Measured properties

Experiment gives SiO2 (quartz) a melting point of 1425 °C.
Experiment gives ScBr3 a melting point of 948 °C.
Experiments find that NbN has a melting point of 2573 °C.
Experiment gives MgCl2 a melting point of 714 °C.
Experiments find that KMnCl3 has a melting point of 507 °C.
Experiment gives GdCl3 a melting point of 609 °C.
Experiments find that NaCl (approximate, rounded value) has a melting point of 800 °C.
Experiment gives MgAl2O4 (Fd-3m, spinel, approximate) a melting point of 2105 °C.
Experiment gives Pr(NO3)3(H2O)6 (congruent melting of hydrate) a melting point of 56 °C.
Experiments find that Pd2Si has a melting point of 1394 °C.
Experiment gives NOHSO4 a melting point of 73.5 °C.
Experiments find that BF3 has a melting point of -128.8 °C.